composition, source, static permittivity
"Pb(Zn0.2933Nb0.5867Ti0.12)O3 (free (constant stress), along poling direction)", experimental, 612.4
"LiN2H5SO4 (along c, 298 K)", experimental, 14
"Mg1.8Ni0.2Al4Si5O18 (ceramic, cordierite, at microwave frequency)", experimental, 6.2
"K0.45Na0.55NbO3 (ceramic, perovskite, 0.5 mol% K4CuNb8O23-doped, textured, F001 95%)", experimental, 432
"Sr0.50Ba0.50Nb2O6 (tungsten bronze, at 100 MHz, along c, 298 K)", experimental, 400
"TiO2 (film, lossy film, loss factor 0.6)", experimental, 50
"Li2TiO3 (ceramic, microwave frequency, sintered with LiF aid)", experimental, 24.01
"(PbMg0.3333Nb0.6667O3)0.67(PbTiO3)0.33 (multidomain, poled, along poling direction)", experimental, 8200